Values from experiment

Y3Fe5O12 (garnet, octahedral site, Fe3+, for Fe, 298 K) | measured | hyperfine field 48 T
Fe3O4 (magnetite, below Verwey transition, B-site Fe2+ (I), no applied field, for Fe, 4.2 K) | measured | hyperfine field 48.2 T
CuFe2O4 (powder, tetragonal spinel, A site, for Fe, 298 K) | measured | hyperfine field 48.03 T
Fe3O4 (site with isomer shift 0.30 mm/s, for Fe) | measured | hyperfine field 49.2 T
Fe (at dilute W impurity site in iron foil, field sign negative, for W) | measured | hyperfine field 70.8 T
Au4V (for Au, 4.2 K) | measured | hyperfine field 18.5 T
Fe(OH)3(H2O)0.9 (amorphous, amorphous ferric gel, for Fe, 4.2 K) | measured | hyperfine field 45.8 T
Pt0.07Co0.93 (for Pt, 29 K) | measured | hyperfine field 77 T
Gd0.8Nd0.2Fe4B4 (Gd site, below magnetic ordering temperature; rare-earth content actually 1+epsilon, for Gd) | measured | hyperfine field 24.9 T
K2IrCl6 (for Ir, 1.52 K) | measured | hyperfine field 39.5 T
MgFe2O4 (spinel, octahedral B site, for Fe) | measured | hyperfine field 52 T
Gd2Fe14B (8j1 site, for Fe, 298 K) | measured | hyperfine field 30.6 T
Nd5Fe2B6 (for Fe, 4.2 K) | measured | hyperfine field 2.4 T
Fe7S8 (monoclinic pyrrhotite, sextet 1 of 4, for Fe, 80 K) | measured | hyperfine field 22.9 T
Nd(Co0.67Fe0.33)9Si2 (I41/amd, BaCd11 type, average over Fe sites, for Fe) | measured | hyperfine field 25.2 T
Gd2Fe14B (4f site, for Gd, 4.2 K) | measured | hyperfine field 14.7 T